Polonium is a metal, with no bandgap.

Pd3P has a bandgap of 0 eV. It is a metal.

PdSc is a metal, with no bandgap.

PdSn2 is a metal, with no bandgap.